By experiment, one obtains for ZnS (F-43m, zincblende, 298 K) an elastic constant C11 of 98 GPa.
By experiment, one obtains for WC an elastic constant C11 of 720 GPa.
By experiment, one obtains for Pb (fcc, 298 K) an elastic constant C11 of 48 GPa.
By experiment, one obtains for TlBr (cubic, 293 K) an elastic constant C11 of 37.8 GPa.
By experiment, one obtains for KCl (cubic) an elastic constant C11 of 39.5 GPa.
By experiment, one obtains for Tl (P63/mmc, alpha, hcp, adiabatic, 295 K) an elastic constant C11 of 40.83 GPa.
By experiment, one obtains for MgAl2O4 (Fd-3m, spinel, adiabatic, synthetic crystal, 298 K) an elastic constant C11 of 282.9 GPa.
By experiment, one obtains for GaSb (cubic) an elastic constant C11 of 88.4 GPa.
Measurements on Mg2SiO4 (forsterite (olivine), 298 K) yield an elastic constant C11 of 328 GPa.
Measurements on V (cubic, 293 K) yield an elastic constant C11 of 228 GPa.
By experiment, one obtains for SnTe (Fm-3m, 298 K) an elastic constant C11 of 112.5 GPa.
By experiment, one obtains for Cu0.9002Al0.0998 an elastic constant C11 of 159.5 GPa.
Measurements on LiI (298 K) yield an elastic constant C11 of 28.5 GPa.
By experiment, one obtains for K (Im-3m, bcc) an elastic constant C11 of 3.715 GPa.
By experiment, one obtains for Fe3Al2(SiO4)3 (almandine garnet, natural garnet, 293 K) an elastic constant C11 of 304.8 GPa.
By experiment, one obtains for Al (80 K) an elastic constant C11 of 113.73 GPa.
By experiment, one obtains for Ti0.8619Cr0.1381 (bcc, brine quenched) an elastic constant C11 of 139.9 GPa.
Measurements on MgSiO3 (R-3, ilmenite structure, 298 K) yield an elastic constant C11 of 472 GPa.
Measurements on KF (240 K) yield an elastic constant C11 of 67.06 GPa.
By experiment, one obtains for HIO3 (orthorhombic, 293 K) an elastic constant C11 of 30.3 GPa.
By experiment, one obtains for U (α, adiabatic, 298 K) an elastic constant C11 of 214.7 GPa.
By experiment, one obtains for Se (trigonal, 300 K) an elastic constant C11 of 18.7 GPa.
By experiment, one obtains for HgTe (298 K) an elastic constant C11 of 53.61 GPa.
Measurements on Mg (hexagonal) yield an elastic constant C11 of 58.6 GPa.